| formula | heat capacity [J/(mol K)], experimental |
|---|---|
| Ta2H (on rising side of transition peak near 305 K, 296.86 K) | 78 |
| Na2WO4 (298 K) | 140 |
| Zn (at STP) | 25 |
| (NH4)2HPO4 (298 K) | 179 |
| Lu (298 K) | 27 |
| U (mean over range, 273 to 373 K) | 28 |
| Mn (cubic, 298 K) | 26 |
| Mg (mean over range, 291 to 372 K) | 25 |
| Er (298 K) | 28 |
| U (specific heat) | 28 |
| Os (mean over the temperature range, 292 to 371 K) | 25 |
| SiC (293 K) | 26 |
| Si | 20 |
| Cr5Si3 (298 K) | 184 |
| HgSe (F-43m, sphalerite, 300 K) | 50 |
| LiCl (299.64 K) | 48 |